Measurements on H2O (ice, for HF, along c) yield an activation energy of diffusion of 4.6 kcal/mol.
By experiment, one obtains for Fe0.645Al0.355 (polycrystal, for Co) an activation energy of diffusion of 67 kcal/mol.